Reported measurements

| compound | vacancy formation energy [eV], experimental |
|---|---|
| Ag | 1 |
| Mo (recommended value, approximate) | 3.2 |
| Mg (hexagonal) | 0.81 |
| Ni75.2Al24.8 (effective formation enthalpy, vacancies mainly on Ni sublattice, for Ni) | 1.8 |
| AgCl (enthalpy of isolated cation vacancy, for Ag) | 0.47 |
| Al (monovacancy) | 0.73 |
| Au (Fm-3m, fcc) | 0.94 |
| Cu3Au (disordered fcc, formation enthalpy, 750 to 1050 K) | 1.4 |